[experimental] GaAs (F-43m, zincblende, r41, 300 K): Pockels coefficient = 1.2 pm/V
[experimental] CuCl (at 633 nm, r41, clamped (high frequency)): Pockels coefficient = 2.35 pm/V
[experimental] ZnS (P63mc, at 630 nm, wurtzite, r13, clamped, opposite sign to r33): Pockels coefficient = 0.92 pm/V
[experimental] BaTiO3 (at 632.8 nm, r51, clamped, 298 K): Pockels coefficient = 730 pm/V